- Mg2Ge (Fm-3m): band gap (measured) 0.57 eV
- InAs0.255Sb0.745 (300 K): band gap (measured) 0.11 eV
- GaP (low temperature; from O threshold plus O donor binding energy, photoluminescence excitation spectroscopy): band gap (measured) 2.35 eV
- CuAlS2: band gap (measured) 3.49 eV
- InSb: band gap (measured) 0.24 eV
- GaP (indirect, approximate value): band gap (measured) 2.3 eV
- AgGaS2 (chalcopyrite): band gap (measured) 2.76 eV
- Ag2S: band gap (measured) 1.2 eV
- BN (cubic, indirect, absorption onset, reflectance and transmittance): band gap (measured) 6.1 eV
- CdTe (F-43m, zincblende): band gap (measured) 1.4 eV
- GaSb (F-43m, zincblende, 0 K): band gap (measured) 0.81 eV
- Nb2O5 (crystalline): band gap (measured) 3.15 eV
- PbSe (direct at L, 4 K): band gap (measured) 0.17 eV
- BN (hexagonal, direct, estimated from experiment): band gap (measured) 5.95 eV
- C (Fd-3m, diamond, indirect, 13C isotope-enriched diamond): band gap (measured) 5.5 eV
- TiO2 (film, approximate value, anodic oxide): band gap (measured) 3.0 eV